The valence and conduction bands of Ga0.25Al0.75As are separated by approximately 2.0 eV.

Trititanium aluminide (Ti3Al) is metallic, so its bandgap is 0 eV.